Laboratory data

formula & method & magnetic order \\
\hline
Fe2TiO4 (Fd-3m, ulvöspinel, inverse spinel) & experiment & ferrimagnetic \\
Fe80B20 (amorphous, melt-quenched ribbon) & experiment & ferromagnetic \\
Fe(Pd0.666Au0.333)3 (fully atomically ordered) & experiment & antiferromagnetic \\
Dy (hcp) & experiment & ferromagnetic \\
TmRh4B4 (long-wavelength modulated, zero field) & experiment & antiferromagnetic \\
CsBaFe3F12 & experiment & antiferromagnetic \\
GeCo2O4 & experiment & antiferromagnetic \\
Na0.33V2O5 (β, canted, below 22 K) & experiment & antiferromagnetic \\
NdVO3 (Pnma) & experiment & antiferromagnetic \\
PbCrO3 (Pm-3m, cubic perovskite) & experiment & antiferromagnetic \\
SrTbO3 (Pnma, perovskite) & experiment & antiferromagnetic \\
Cr (spin-density wave, below Néel temperature) & experiment & antiferromagnetic \\
DyRh4B4 & experiment & ferromagnetic \\
Fe3Si2O5(OH)4 (greenalite, 1:1 layer silicate) & experiment & antiferromagnetic \\
Rb3Mn2F7 (powder, tetragonal, K3Mn2F7 type) & experiment & antiferromagnetic \\
EuTiO3 (cubic perovskite) & experiment & antiferromagnetic \\
PrMnO3 (perovskite) & experiment & antiferromagnetic \\
GdI2 (bulk) & experiment & ferromagnetic \\
SrLaCrO4 (I4/mmm, K2NiF4 type) & experiment & antiferromagnetic \\
CrCl2 (orthorhombic) & experiment & antiferromagnetic \\
Fe6(OH)8O4CO3(H2O)3 (ferric green rust, x = 1) & experiment & ferromagnetic \\
LuFeO3 (Pnma, with weak ferromagnetic moment) & experiment & antiferromagnetic \\
DyBa2Cu3O6.9 (ordering of rare earth ions, oxygen content about 6.9) & experiment & antiferromagnetic \\
YBa2Cu3O6.35 (YBa2Cu3O7 type with oxygen superstructure) & experiment & antiferromagnetic \\